{"formula": "Bi2Te3 (trigonal)", "source": "experimental", "electron mobility [cm²/(V s)]": 1140}
{"formula": "Ga2O3 (C2/m, film, 1e+17 carriers per cm³, β, Si-doped, MOCVD on (010) Ga2O3)", "source": "experimental", "electron mobility [cm²/(V s)]": 130}
{"formula": "InSb (1e+17 carriers per cm³, n-type, Hall, 298 K)", "source": "experimental", "electron mobility [cm²/(V s)]": 50000}
{"formula": "CdTe (film, 1e+17 carriers per cm³, In-doped, photoassisted MBE epilayer, Hall, 300 K)", "source": "experimental", "electron mobility [cm²/(V s)]": 340}
{"formula": "SnO2 (film, 3e+20 carriers per cm³, Sb-doped, CVD film)", "source": "experimental", "electron mobility [cm²/(V s)]": 20}
{"formula": "GaSb (low-field)", "source": "experimental", "electron mobility [cm²/(V s)]": 3750}
{"formula": "In0.53Ga0.47As (film, undoped LPE epitaxial layer, Hall, 300 K)", "source": "experimental", "electron mobility [cm²/(V s)]": 10200}
{"formula": "Ge (1e+16 carriers per cm³, 300 K)", "source": "experimental", "electron mobility [cm²/(V s)]": 3500}
{"formula": "SN (polymeric (SN)x, semimetal, strongly sample-dependent, along b, Hall, 4.2 K)", "source": "experimental", "electron mobility [cm²/(V s)]": 180}
{"formula": "Si (film, n-type epilayer, As-doped about 5e17 cm-3, before hydrogenation, not corrected for contact geometry, Hall, 298 K)", "source": "experimental", "electron mobility [cm²/(V s)]": 410}
{"formula": "ZnO (film, 8.8e+20 carriers per cm³, Al-doped, MOCVD at 420 C, Hall)", "source": "experimental", "electron mobility [cm²/(V s)]": 23}
{"formula": "ZnO (film, 8.4e+20 carriers per cm³, F-doped, 5 wt.% dopant in source pellet, deposited at 100 C, Hall)", "source": "experimental", "electron mobility [cm²/(V s)]": 10.2}
{"formula": "Ga0.12In0.88As0.34P0.66 (film, undoped, Hall, 298 K)", "source": "experimental", "electron mobility [cm²/(V s)]": 3300}
{"formula": "InP (semi-insulating, Fe-doped, as-grown LEC, Hall)", "source": "experimental", "electron mobility [cm²/(V s)]": 2218}
{"formula": "GaP (film, 1.5e+16 carriers per cm³, n-type, LPE layer grown with excess Ga2O3 (O-doped), Hall, 300 K)", "source": "experimental", "electron mobility [cm²/(V s)]": 142}
{"formula": "AlAs (F-43m, zincblende, single crystal layer, impurity-limited, 77 K)", "source": "experimental", "electron mobility [cm²/(V s)]": 18}